Values from experiment

According to lab measurements, LiAlSi2O6 (C2/c, at 589 nm, spodumene, greatest principal value) has a refractive index of 1.67. In the laboratory, SiO2 (at 589.2 nm, α-cristobalite) shows a refractive index of 1.484. According to lab measurements, MnTiO3 (at 589 nm, pyrophanite, anisotropic crystal) has a refractive index of 2.48. In the laboratory, As2O3 (at 589 nm) shows a refractive index of 1.755. According to lab measurements, Ge (wavelength 4 to 10 um) has a refractive index of 4. In the laboratory, Na2S2O3(H2O)5 (at 535 nm, least principal value) shows a refractive index of 1.4919. According to lab measurements, LiTaO3 (at 2000 nm, along c) has a refractive index of 2.1115. In the laboratory, InAs (at 700 nm) shows a refractive index of 3.92. According to lab measurements, GaSb (at 5000 nm, cubic) has a refractive index of 3.82. In the laboratory, PbCrO4 (at 589 nm, crocoite, monoclinic, greatest principal value) shows a refractive index of 2.66. According to lab measurements, MgTiO3 (at 589 nm, geikielite, in the basal plane) has a refractive index of 2.31. According to lab measurements, Mg (film, at 491.6 nm) has a refractive index of 0.53.